SiO2 (polycrystal, 293 K) was studied experimentally, and its linear thermal expansion coefficient equals 10.3 10⁻⁶/K.
As measured, NiAl2O4 (298 to 773 K) is found to have a linear thermal expansion coefficient of 7.79 10⁻⁶/K.
As measured, Al2O3 (ceramic, 293 to 1273 K) is found to have a linear thermal expansion coefficient of 8.9 10⁻⁶/K.
As measured, Al2O3 (ceramic, 99.5% pure, porosity below 1%, 298 to 1273 K) is found to have a linear thermal expansion coefficient of 8.4 10⁻⁶/K.
As measured, TiS2 (P-3m1, C6 (CdI2 type), near-stoichiometric, slightly Ti-rich, along c, 298 K) is found to have a linear thermal expansion coefficient of 19.4 10⁻⁶/K.
C (Fd-3m, diamond, 800 K) was studied experimentally, and its linear thermal expansion coefficient equals 3.83 10⁻⁶/K.
As measured, Zr97Y6O203 (ceramic, tetragonal, 3 mol% Y2O3) is found to have a linear thermal expansion coefficient of 9 10⁻⁶/K.
Mo2B5 (hexagonal) was studied experimentally, and its linear thermal expansion coefficient equals 8.6 10⁻⁶/K.
Nd (double hexagonal close packed, 298 to 773 K) was studied experimentally, and its linear thermal expansion coefficient equals 7.58 10⁻⁶/K.
As measured, BeO (ceramic, substrate ceramic) is found to have a linear thermal expansion coefficient of 8.4 10⁻⁶/K.
B4C (ceramic, rhombohedral, 293 to 1270 K) was studied experimentally, and its linear thermal expansion coefficient equals 6 10⁻⁶/K.
Pu (polycrystal, body-centred tetragonal, 730 to 753 K) was studied experimentally, and its linear thermal expansion coefficient equals -16.1 10⁻⁶/K.
As measured, As (along c, 283 K) is found to have a linear thermal expansion coefficient of 43.447 10⁻⁶/K.
As measured, SiC (ceramic, solid-state-sintered) is found to have a linear thermal expansion coefficient of 4 10⁻⁶/K.
LiAlSiO4 (eucryptite, along c) was studied experimentally, and its linear thermal expansion coefficient equals -17.6 10⁻⁶/K.
As measured, Al2SiO5 (sillimanite, 298 to 1173 K) is found to have a linear thermal expansion coefficient of 6 10⁻⁶/K.
Ti (293 to 373 K) was studied experimentally, and its linear thermal expansion coefficient equals 8.35 10⁻⁶/K.
Pu (Fm-3m, δ, along a, 593 to 693 K) was studied experimentally, and its linear thermal expansion coefficient equals -8.6 10⁻⁶/K.
Y2W3O12 (powder, orthorhombic, along a, 293 to 1073 K) was studied experimentally, and its linear thermal expansion coefficient equals -10.35 10⁻⁶/K.
SrCl2 (cast, smoothed values, 300 K) was studied experimentally, and its linear thermal expansion coefficient equals 24.2 10⁻⁶/K.
As measured, SiC (ceramic, α, sintered, density 3.10 g/cm3) is found to have a linear thermal expansion coefficient of 4 10⁻⁶/K.
NdS (300 K) was studied experimentally, and its linear thermal expansion coefficient equals 15.4 10⁻⁶/K.
As measured, SiC (approximate, whisker) is found to have a linear thermal expansion coefficient of 4.9 10⁻⁶/K.
As measured, ZrSi2 (orthorhombic) is found to have a linear thermal expansion coefficient of 8.3 10⁻⁶/K.